Values from experiment

## Mg1.86Fe0.14SiO4 (olivine, 298 K)
Experimental results
elastic constant C33: 235.1 GPa

## Re (78 K)
Experimental results
elastic constant C33: 699.7 GPa

## SiO2 (α, 298 K)
Experimental results
elastic constant C33: 106.1 GPa

## Na3KAl4Si4O16 (nepheline, 298 K)
Experimental results
elastic constant C33: 125 GPa